Measured properties

| compound | refractive index, measured |
|---|---|
| Mg2GeO4 (Pnma, at 589 nm, orthorhombic, least principal value) | 1.698 |
| SrHPO4 (at 589 nm, α, middle principal value) | 1.608 |
| PbO (at 589 nm, middle principal value) | 2.61 |
| Ho2O3 (at 589 nm, B-type, only one index listed) | 2.03 |
| As2Se3 (amorphous, film, at 1240 nm, annealed at 180 C) | 2.842 |
| Y3Al5O12 | 1.819 |
| InAs (mean over infrared transmission region) | 3.4 |
| TiO2 (P42/mnm, powder, rutile, pigment, average index) | 2.7 |
| Ca5H2(AsO4)4(H2O)5 (P21/c, at 589 nm, vladimirite, greatest principal value) | 1.661 |
| S (Fddd, at 589 nm, α, greatest principal value) | 2.248 |
| Ca2FeSiAlO7 (at 589 nm, iron gehlenite (melilite group), along c) | 1.723 |
| NaAlSi3O8 (P-1, at 589 nm, albite, natural, Ab 96.4 mol%, least principal value) | 1.5292 |
| SiO2 (at 627.8 nm, quartz, absolute index (relative to vacuum), along c, 133 K) | 1.5526 |
| SiO2 (at 589 nm, deca-dodecasil 3R, mean index, guest-free microporous framework) | 1.376 |
| Si (at 500 nm) | 4.298 |
| SiC (at 589 nm, α (hexagonal, synthetic moissanite), in the basal plane) | 2.649 |
| NaF (visible light) | 1.33 |
| NiCe(NO3)6(H2O)8 (at 589 nm, greatest principal value) | 1.603 |
| MnS (at 671 nm, alabandite) | 2.71 |
| Al2SiO5 (P-1, at 589 nm, kyanite, greatest principal value) | 1.732 |
| (NH4)2Ni(SO4)2(H2O)6 (yellow light, least principal value) | 1.489 |
| BaSiO3(H2O)6 (at 589 nm, greatest principal value) | 1.549 |
| Cu2(OH)3Cl (at 589 nm, paratacamite, along c) | 1.848 |
| ZnSe (at 10000 nm, Kodak Irtran 4) | 2.407 |
| Au (at 443 nm, electropolished) | 1.46 |
| As2S3 (at 671 nm, orpiment, lithium line, middle principal value) | 2.81 |
| CsPr(SO4)2(H2O)4 (P21/c, at 665 nm, greatest principal value) | 1.552 |
| Zn3(AsO4)2(H2O)8 (C2/m, at 589 nm, koettigite, natural crystal, some Co and Ni for Zn, middle principal value) | 1.638 |
| Cu (at 578 nm, bulk copper) | 0.325 |
| S (Fddd, at 535 nm, α, middle principal value) | 2.0586 |
| Ca4Si2O6(CO3)(OH)2 (at 589 nm, fukalite, least principal value) | 1.595 |
| PbSO4 (at 623.9 nm, anglesite, middle principal value, 291 K) | 1.8786 |